Band gap
- RbPbPSe4: 2.07 eV
- LaSe: 0 eV